Experimental results

Sn2P2O7 (amorphous, amorphous powder, 289.6 K) | lab-measured | density 4 g/cm³
Fe (bcc, 293 K) | lab-measured | density 7.9 g/cm³
CaF2 (Fm-3m, fluorite, specific gravity of mineral) | lab-measured | density 3.2 g/cm³
VB2 (hexagonal) | lab-measured | density 5.1 g/cm³
Ca2Al2SiO7(H2O)8 (stratlingite) | lab-measured | density 1.9 g/cm³
Nb2C (Mo2C type, hexagonal, calculated from the lattice) | lab-measured | density 7.8 g/cm³
YbF3 | lab-measured | density 8.2 g/cm³
BaMn2Fe16O27 (W-type hexaferrite) | lab-measured | density 5.3 g/cm³